Reported measurements

By experiment, one obtains for Si ((111) face, Meyer hardness, 1.08 HV, load about 2 N) a Vickers hardness of 11 GPa.